Experimental results

[experimental] Ca5(PO4)2SiO4 (at 589 nm, silicocarnotite, middle principal value): refractive index = 1.6